Ge (low dopant concentration, for As) by measurement -> diffusion prefactor D0 10 cm²/s
AgCl (for Fe, 505 to 722 K) by measurement -> diffusion prefactor D0 15 cm²/s
Fe (bcc, for Fe) by measurement -> diffusion prefactor D0 1.4 cm²/s
PbSe (undoped, for Pb) by measurement -> diffusion prefactor D0 5e-06 cm²/s
Tl (Im-3m, β, bcc (A2), for Tl, 513 to 548 K) by measurement -> diffusion prefactor D0 0.7 cm²/s
Si (for K, 800 to 1060 K) by measurement -> diffusion prefactor D0 0.0011 cm²/s
Si (for Au) by measurement -> diffusion prefactor D0 0.0095 cm²/s
V (self-diffusion, for V) by measurement -> diffusion prefactor D0 17 cm²/s
Sn (I41/amd, β, for Sn, in the basal plane, 451 to 495 K) by measurement -> diffusion prefactor D0 1.4 cm²/s
Ni (dilute, for Ti) by measurement -> diffusion prefactor D0 0.86 cm²/s
Nb0.805Mo0.195 (for Nb, 1973 to 2373 K) by measurement -> diffusion prefactor D0 60 cm²/s
Be (polycrystal, for C) by measurement -> diffusion prefactor D0 3.2e-05 cm²/s
BeO (lattice diffusion, for Be) by measurement -> diffusion prefactor D0 1.5 cm²/s
Cd (for Ag, in the basal plane, 473 to 583 K) by measurement -> diffusion prefactor D0 0.68 cm²/s
Zr (Im-3m, polycrystal, β, first of two Arrhenius terms, for Mo, 1173 to 1908 K) by measurement -> diffusion prefactor D0 1.99e-06 cm²/s
Fe (Im-3m, polycrystal, α, paramagnetic, for Ag, 1053 to 1173 K) by measurement -> diffusion prefactor D0 38 cm²/s
Ge (for Be, 900 to 1200 K) by measurement -> diffusion prefactor D0 0.5 cm²/s
Nb (bcc, dilute limit, middle of three temperature ranges, for H) by measurement -> diffusion prefactor D0 0.0005 cm²/s